When Sm2(SO4)3(H2O)8 (X-ray density) is measured, the density is 2.94 g/cm³.